Reported measurements

By experiment, one obtains for SmNi2B2 (298 K) a monoclinic angle β of 127.09 °.
Measurements on Pb4In3Bi7S18 yield a monoclinic angle β of 97.1 °.
By experiment, one obtains for Pr3I(SiS4)2 (monoclinic) a monoclinic angle β of 97.99 °.
Measurements on Fe6(OH)5(H2O)6(PO4)4 (beraunite) yield a monoclinic angle β of 93.51 °.
By experiment, one obtains for Gd(IO3)3 (297 K) a monoclinic angle β of 99.717 °.
By experiment, one obtains for CaAl2Si4O12(H2O)3.5 (leonhardite, monoclinic, C-centred cell) a monoclinic angle β of 112 °.
Measurements on TlPb14As17S40 (buynite, monoclinic) yield a monoclinic angle β of 90.626 °.
Measurements on Na2Ca(SO4)2 (glauberite) yield a monoclinic angle β of 112.2 °.
By experiment, one obtains for Rb2B7H5O14 (P21/n setting, 298 K) a monoclinic angle β of 102.97 °.
By experiment, one obtains for Sr0.58Ba0.30Ca0.15Al2Si6O16(H2O)4.9 (brewsterite) a monoclinic angle β of 94.3 °.
By experiment, one obtains for Hf(OH)2SO4(H2O) a monoclinic angle β of 96.2 °.
Measurements on NaFe6(PO4)4(OH)6(H2O)2 (natrodufrénite) yield a monoclinic angle β of 111.53 °.